Measured properties

formula, source, unit cell
AlMn3C (perovskite-type), measured, a = 3.87 Å
ZrCl4 (monoclinic), measured, "a = 6.36 Å, b = 7.41 Å, c = 6.26 Å"